compound, source, bond length [Å]
"Cs2CuCl4 (Pnma, shorter of two Cu-Cl distances, for Cu-Cl)", measured, 2.2
"In2S3 (α, octahedral In site, for In-S)", measured, 2.7
"NaCrSi2O6 (ureyite (clinopyroxene), mean of 8 bonds, M2 site, for Na-O)", measured, 2.5
"Sb (three nearest neighbours, for Sb-Sb)", measured, 2.9
"SrMnF5(H2O) (equatorial F, shortest bond, for Mn-F)", measured, 1.8
"Na2Pd(CN)4(H2O)3 (ion 1, C1 site, uncorrected for thermal motion, for Pd-C)", measured, 2
"Ca2Mg(PO4)2(H2O)2 (collinsite, mean over PO4 tetrahedra, for P-O)", measured, 1.5
"Tl2AlF5 (average over AlF6 octahedron, for Al-F)", measured, 1.8
"(NH4)2CrO4 (terminal O, tetrahedral, for Cr-O)", measured, 1.7
"CrS (mS8, shortest Cr-Cr distance, for Cr-Cr)", measured, 3
"BaNiY2O5 (Immm, for Ba-O)", measured, 2.9
"Te2O3(HPO4) (Pca21, shortest equatorial bond, for Te-O)", measured, 1.9